## Ta2O5 (film, anodic oxide)
Experimental results
breakdown field: 1000 kV/cm

## Pb0.88La0.08ZrO3 (film, perovskite, about 260 nm thick film)
Experimental results
breakdown field: 1210 kV/cm

## SiO2 (amorphous, fused quartz, approximate, thickness dependent)
Experimental results
breakdown field: 300 kV/cm

## CaTiO3 (ceramic)
Experimental results
breakdown field: 193 kV/cm

## Al2O3 (film, anodized, typical value, at 60 Hz)
Experimental results
breakdown field: 1000 kV/cm

## PbZrO3 (film, perovskite, 260-270 nm film with thin LaNiO3 interlayer on Pt/mica, Weibull 63.2%)
Experimental results
breakdown field: 784.1 kV/cm

## Ba0.9Bi0.1Ti0.9Ni0.05Sn0.05O3 (ceramic)
Experimental results
breakdown field: 240 kV/cm

## Al2O3 (R-3c, ceramic, corundum, 60 Hz AC rms, 0.13 cm thick, 99.9% pure, 1-6 um grains)
Experimental results
breakdown field: 181.1 kV/cm